Laboratory data

Fe80B20 (amorphous) by measurement -> shear modulus 63.7 GPa
Al (99.5% pure) by measurement -> shear modulus 27 GPa
W (single-crystal modulus for specimen axis along the given direction, along [111]) by measurement -> shear modulus 152 GPa
SiC (ceramic, sintered, 1273 K) by measurement -> shear modulus 169 GPa
LiCl (Fm-3m, rock salt, Hill average of single-crystal constants, 295 K) by measurement -> shear modulus 19.26 GPa
CaSO4(H2O)2 (gypsum, 298 K) by measurement -> shear modulus 15.7 GPa
HgTe (Hill average from single-crystal stiffnesses, 290 K) by measurement -> shear modulus 14.6 GPa
Mg2GeO4 (olivine, isotropic average, 298 K) by measurement -> shear modulus 72 GPa
HfB2 (ceramic, fully dense single-phase, approximate) by measurement -> shear modulus 230 GPa
SiO2 (amorphous, vitreous silica, 298 K) by measurement -> shear modulus 31.1 GPa
Fe0.9716V0.0284 (minor C, Si, Mn, 0.27% Ni impurities, 298 K) by measurement -> shear modulus 78.94 GPa
Ca by measurement -> shear modulus 7.9 GPa
MgCO3 (R-3c, calcite type, Hill average from measured single-crystal stiffnesses, 298 K) by measurement -> shear modulus 67.93 GPa
SiO2 (amorphous, vitreous, 298 K) by measurement -> shear modulus 31 GPa
MgO (computed from measured single-crystal elastic constants, along [110], 298 K) by measurement -> shear modulus 121.9 GPa
BC2N (polycrystal, cubic, nanocrystalline) by measurement -> shear modulus 238 GPa